Experimental results

composition	linear thermal expansion coefficient (measured) [10⁻⁶/K]
Al6Si2O13 (mullite, approximate value)	4.5
TiO2 (tetragonal, in the basal plane, 298 to 573 K)	7.1
SiC (polycrystal, alpha, recommended value from four sources, 300 K)	3.4
TiB2	7
LiF (Fm-3m, NaCl structure, 100 K)	11.5
Y2(WO4)3 (orthorhombic, along a, 15 to 1073 K)	-10.6
Pd (273 to 373 K)	11.9
Al2O3 (ceramic, 99% alumina substrate)	7.2